Experimental results

formula	density (experimental) [g/cm³]
Mg2SiO4 (γ-spinel)	3.548
CdS (specific gravity)	4.82